Measured properties

[experimental] AlAs (F-43m, zincblende, 298 K): elastic constant C44 = 57 GPa
[experimental] Al (Fm-3m, fcc, adiabatic, 300 K): elastic constant C44 = 28.21 GPa
[experimental] Al2SiO5 (sillimanite): elastic constant C44 = 122.4 GPa
[experimental] Te (trigonal, constant electric field): elastic constant C44 = 31.2 GPa
[experimental] Li (298 K): elastic constant C44 = 8.78 GPa
[experimental] CaF2 (293 K): elastic constant C44 = 34.7 GPa
[experimental] V3Si (Pm-3n, A15, 77 K): elastic constant C44 = 77.1 GPa
[experimental] NbO2 (tetragonal, 293 K): elastic constant C44 = 94 GPa
[experimental] SiC (4H, 298 K): elastic constant C44 = 159 GPa
[experimental] Y3Al5O12 (cubic): elastic constant C44 = 115 GPa
[experimental] AgCl (293 K): elastic constant C44 = 6.25 GPa
[experimental] Hg3In2Te6 (77 K): elastic constant C44 = 19.9 GPa